Laboratory data

| composition | standard entropy [J/(mol K)], experimental |
|---|---|
| Sr(ClO4)2 (298 K) | 248 |
| BiBr3 (298.15 K) | 195.4 |
| Zr (P63/mmc, alpha, hcp, 298.15 K) | 38.99 |
| MgF2 (298 K) | 57 |